Reported measurements

| formula | density [g/cm³], measured |
|---|---|
| Al2SiO5 (sillimanite, approximate value) | 3.22 |
| Sn (I41/amd, white tin, bct) | 7.2 |
| Ba2InSbO6 (tetragonal) | 7.33 |
| Ni0.78Fe0.25Si1.9475 (ξ) | 4.91 |
| Zn2SiO4 (willemite, specific gravity of mineral) | 4 |
| K2Ca(SO4)2(H2O) (P21/m, syngenite, 293 K) | 2.57 |
| MnB2 | 5.37 |
| Pb0.835Mg0.67Al10.33O17 (β''-Al2O3) | 3.98 |
| InP (300 K) | 4.787 |
| Zn (listed as specific gravity) | 7.1 |
| TlNO3 (α, cubic, 418 K) | 5.3 |
| AsSe0.8 (amorphous) | 4.55 |